Reported measurements

- P2O5 (at 589 nm, hexagonal, in the basal plane): refractive index (experimental) 1.469
- Ca6Mn2(SO4)2(CO3)2(OH)12(H2O)24 (P63, at 589 nm, jouravskite, along c): refractive index (experimental) 1.54
- Mg3Si4O10(OH)2 (powder, talc, average index, filler grade): refractive index (experimental) 1.59
- KAlSi2O6 (I41/a, at 589 nm, leucite, in the basal plane): refractive index (experimental) 1.508
- Pb3(CO3)2(OH)2 (powder, average over directions): refractive index (experimental) 2
- AgGaS2 (tetragonal, along c, 293 K): refractive index (experimental) 2.4012
- Na4P2O7(H2O)10 (monoclinic, single value): refractive index (experimental) 1.4525
- Na0.6Ca0.4Al1.4Si2.6O8 (at 589 nm, plagioclase (andesine), least principal value): refractive index (experimental) 1.55
- ZnO (at 600 nm, along c, 298 K): refractive index (experimental) 2.0147
- Zr(SO4)2(H2O)4 (Fddd, at 589 nm, middle principal value): refractive index (experimental) 1.646
- SnO2 (P42/mnm, cassiterite, red light, in the basal plane): refractive index (experimental) 1.9793
- MgSO4(H2O)7 (at 589 nm, epsomite, least principal value): refractive index (experimental) 1.43
- MgCO3(H2O)2 (at 589 nm, barringtonite, middle principal value): refractive index (experimental) 1.473
- CuSO4(H2O)5 (triclinic, single value listed): refractive index (experimental) 1.514
- MgO (film, at 550 nm, crystalline film): refractive index (experimental) 1.7
- Ca(UO2)2(AsO4)2(H2O)8 (at 589 nm, biaxial form, greatest principal value): refractive index (experimental) 1.587